[lab-measured] Al2O3 (film, polycrystalline film, approximate value): static permittivity = 12
[lab-measured] CaCO3 (aragonite, radio frequencies, natural mineral, along c): static permittivity = 7.55
[lab-measured] Be3Al2Si6O18 (beryl, static (infinite wavelength), in the basal plane): static permittivity = 7.1
[lab-measured] BaO (at 600 MHz, at 248 and 333 K): static permittivity = 34
[lab-measured] MgTa1.5Nb0.5O6 (ceramic, at microwave frequencies): static permittivity = 27.9
[lab-measured] LiNbO3 (trigonal (3m), low frequency, along c): static permittivity = 32
[lab-measured] GaAs: static permittivity = 12.95
[lab-measured] CaF2 (Fm-3m, fluorite, microwave or radio frequency): static permittivity = 6.6